Experiments find that Ca5(PO4)3OH (powder, apatite, natural mineral, isotropic compact, extrapolated from high pressure to full density) has a bulk modulus of 89 GPa. Experiment gives AlSb (F-43m, zincblende) a bulk modulus of 57 GPa. Experiment gives Li (78 K) a bulk modulus of 13.3 GPa. Experiments find that La (300 K) has a bulk modulus of 27.9 GPa. Experiment gives Al (approximate value) a bulk modulus of 72 GPa. Experiment gives Ba6Si25 (clathrate, 298 K) a bulk modulus of 65 GPa. Experiments find that TeO2 (paratellurite, adiabatic, 298 K) has a bulk modulus of 45 GPa. Experiment gives KBr (isothermal, 300 K) a bulk modulus of 14.5 GPa. Experiments find that C2N2(CH2) (Cmc21) has a bulk modulus of 258 GPa. Experiments find that NaF (from measured single-crystal elastic constants, 80 K) has a bulk modulus of 51.1 GPa. Experiment gives Al (300 K) a bulk modulus of 76.1 GPa. Experiment gives Fe0.95Ni0.05 (α (bcc), isothermal) a bulk modulus of 156 GPa.